Reported measurements

CsBr (from single-crystal elastic constants, 220 K) | measured | bulk modulus 16 GPa